composition, source, linear thermal expansion coefficient [10⁻⁶/K]
CaO (273 to 1973 K), experimental, 14
BaZrO3 (mean over a temperature range), experimental, 8.5
"Ni (wrought, 298 K)", experimental, 13
Ge, experimental, 6.3
"Zn (P63/mmc, hcp (A3), in the basal plane)", experimental, 14
"SrWO4 (I41/a, scheelite, along a)", experimental, 10
"H2O (ice, 123 K)", experimental, 17
"NaAl(MoO4)2 (C2/c, ceramic, monoclinic, mean linear, porous ceramic 72.57% dense)", experimental, 15
"SiO2 (quartz, along c, 293 K)", experimental, 7.5
"MgO (Fm-3m, ceramic, rock-salt, guideline value, technical ceramic, 293 to 1273 K)", experimental, 14
"Fe3C (Pnma, polycrystal, cementite, average, ferromagnetic state below Curie temperature)", experimental, 6.8
"Tl (mean, mostly over 0-100 C)", experimental, 29
"SmBa0.5Sr0.5Cu2O5 (double perovskite, oxygen content 5+delta)", experimental, 14
Cu (373 K), experimental, 17
"BeAl2O4 (chrysoberyl, alexandrite host, along c)", experimental, 6.7
"BaTi4(PO4)6 (NZP type, along a, 301 to 1273 K)", experimental, 3.7